Experimental results

formula, source, shear modulus [GPa]
"CaF2 (Hill average of single-crystal constants, 273.1 K)", measured, 43